| Material | Eg (eV) |
|---|---|
| RbPb₂Nb₃O₁₀ | 2.6 |
| Pb₄SCl₆ | 2.5 |
| Pb₇S₂Br₁₀ | 2.0 |
| InPb | 0 |